Values from experiment

Experiments find that BiVO4 (I41/amd, zircon) has a unit cell of a = 7.3 Å, c = 6.457 Å. Experiments find that NaCa2Al5Si5O20(H2O)6 (thomsonite, natural, Old Kilpatrick, near-ideal composition) has a unit cell of a = 13.051 Å, b = 13.092 Å, c = 13.263 Å.